Experiments find that NH4Ce(SO4)2 (at 589 nm, obtained at 70 C in solubility study, greatest principal value) has a refractive index of 1.67.
Experiment gives TiO2 (I41/amd, anatase, in air) a refractive index of 2.55.
Experiment gives CuSO4 (at 589 nm, hydrocyanite, single value) a refractive index of 1.733.
Experiments find that KBF4 (rhombic, least principal value) has a refractive index of 1.324.
Experiment gives TeO2 (at 476.5 nm, paratellurite, along c, 298 K) a refractive index of 2.5064.
Experiment gives SiC (at 589 nm, α, hexagonal, greatest principal value) a refractive index of 2.69.
Experiments find that Ca(UO2)2(PO4)2(H2O)8 (at 589 nm, autunite, greatest principal value) has a refractive index of 1.577.
Experiment gives Ag3AsS3 (at 589 nm, proustite, in the basal plane) a refractive index of 3.08.
Experiments find that Hg2Cl2 (at 589 nm, calomel, least principal value) has a refractive index of 1.973.
Experiment gives CaAl4O7 (at 589 nm, β, probably orthorhombic, greatest principal value) a refractive index of 1.674.
Experiment gives CaMoO4 (at 589 nm, greatest principal value) a refractive index of 1.984.
Experiment gives LiInSe2 (at 600 nm, as-grown crystal, n_X, least principal value) a refractive index of 2.4118.
Experiment gives Mg2B2O4(OH)2 (at 589 nm, ascharite (monoclinic), middle principal value) a refractive index of 1.643.
Experiment gives CaMgSi2O6 (at 589 nm, diopside, greatest principal value, 298 K) a refractive index of 1.701.
Experiment gives SiO2 (at 589 nm, low (α) quartz, along c) a refractive index of 1.553.
Experiment gives CaMg0.9Ti0.1Al0.2Si1.8O6 (at 589 nm, diopside, 11 wt% CaTiAl2O6 in diopside, least principal value) a refractive index of 1.684.
Experiments find that NH4B5O8(H2O)4 (Aea2, at 589 nm, greatest principal value) has a refractive index of 1.49.
Experiments find that (NH4)2MnF5 (at 589 nm, greatest principal value) has a refractive index of 1.512.
Experiment gives CsI (at 488 nm) a refractive index of 1.81.
Experiments find that NaAlSi2O6 (jadeite, natural specimen, greatest principal value) has a refractive index of 1.667.
Experiments find that C (amorphous, film, at 633 nm, diamond-like carbon, pulsed-laser deposited, mixed sp2/sp3) has a refractive index of 2.2.
Experiments find that Ca2SiO4 (at 589 nm, β, monoclinic, least principal value) has a refractive index of 1.707.
Experiments find that Al0.804Ga0.196As (at 619.9 nm, pseudo-optical function, no surface overlayer correction) has a refractive index of 3.277.
Experiment gives CaSiO3 (at 589 nm, parawollastonite, least principal value) a refractive index of 1.614.